Reported measurements

[experimental] SrTiO3 (at 589 nm, cubic): refractive index = 2.4082
[experimental] SiO2 (amorphous, at 694 nm, fused silica): refractive index = 1.455
[experimental] CdSe: refractive index = 2.64
[experimental] CuGaSe2 (I-42d, at 780 nm, chalcopyrite, along c): refractive index = 3.0093
[experimental] GaAs (F-43m, sphalerite, far infrared, below TO phonon (static), 298 K): refractive index = 3.62
[experimental] InP (at 746.9 nm, 245 K): refractive index = 3.4335
[experimental] Si (at 2554 nm, 296 K): refractive index = 3.4368
[experimental] CaBa(CO3)2 (at 589 nm, alstonite, natural, about 10% Sr on Ba site, middle principal value): refractive index = 1.674